Laboratory data

Q: What unit cell has been measured for Mg7Fe4O13(H2O)10 (muskoxite, hexagonal cell, symmetry uncertain)?
A: a = 3.1 Å.

Task: give the experimental result for Sr4In2N (tetragonal).
Answer: unit cell a = 5.24 Å, c = 30.67 Å

Task: give the experimental result for Si3N4 (P31c, powder, α).
Answer: unit cell a = 7.752 Å, c = 5.619 Å

Task: give the experimental result for Tl8.37Sn1.63Te6 (tetragonal).
Answer: unit cell a = 8.85 Å, c = 13.059 Å

Task: give the experimental result for Na0.12Nd0.81Al21.81O34 (β-Al2O3).
Answer: unit cell a = 5.577 Å, c = 22.53 Å

Q: What unit cell has been measured for Mg0.25Mn0.75Fe2O4 (Fd-3m, spinel, fraction of Mg on A sites 0.12)?
A: a = 8.485 Å.

Task: give the experimental result for NH4Cl (CsCl type, phase stable -31 to 185 C).
Answer: unit cell a = 3.866 Å

Task: give the experimental result for Yb3Sn2S7 (orthorhombic).
Answer: unit cell a = 11.5 Å, b = 12.58 Å, c = 3.95 Å